In the laboratory, Ga (enthalpy of atomization at 298 K, 298 K) shows a cohesive energy of 272 kJ/mol.
In the laboratory, Si (enthalpy of atomisation at 298 K, not 0 K, 298 K) shows a cohesive energy of 450 kJ/mol.
In the laboratory, Fe (heat of atomization) shows a cohesive energy of 416 kJ/mol.
According to lab measurements, LiBr (atomisation enthalpy at 298 K, 298.15 K) has a cohesive energy of 622.48 kJ/mol.
According to lab measurements, Pd has a cohesive energy of 379.8 kJ/mol.
According to lab measurements, Ge (enthalpy of atomization at room temperature, 298 K) has a cohesive energy of 377 kJ/mol.
According to lab measurements, Gd (atomisation enthalpy at 298 K, 298 K) has a cohesive energy of 398 kJ/mol.
According to lab measurements, La (sublimation enthalpy to atoms) has a cohesive energy of 431 kJ/mol.
In the laboratory, Os (standard enthalpy of atomization, 298 K) shows a cohesive energy of 787 kJ/mol.
In the laboratory, C (enthalpy of atomization) shows a cohesive energy of 717 kJ/mol.
According to lab measurements, Ga (atomisation enthalpy at 298 K, 298 K) has a cohesive energy of 288.7 kJ/mol.
According to lab measurements, Os (atomization enthalpy at 298 K, not 0 K, 298 K) has a cohesive energy of 787 kJ/mol.
In the laboratory, Ti (P63/mmc, hcp, enthalpy of formation of monatomic gas) shows a cohesive energy of 469 kJ/mol.
In the laboratory, Fe (enthalpy of atomisation at 298 K, 298 K) shows a cohesive energy of 418 kJ/mol.
In the laboratory, Ir (Fm-3m, fcc, enthalpy of formation of monatomic gas) shows a cohesive energy of 669 kJ/mol.
In the laboratory, Na (atomisation enthalpy at 298 K, 298 K) shows a cohesive energy of 107.8 kJ/mol.